The bandgap in K2HgSnSe4 amounts to 2.01 eV.

The bandgap in K2Cd3Te4 amounts to around 2.26 eV.